composition, source, band gap [eV]
CdS (300 K), experimental, 2.52
"InN (P63mc, wurtzite, direct, 0 K)", experimental, 0.69
"Ga0.086In0.914As (direct; n-type, n = 1-4e17 cm-3, optical absorption, 77 K)", experimental, 0.46
KHgSbSe3 (orthorhombic), experimental, 1.85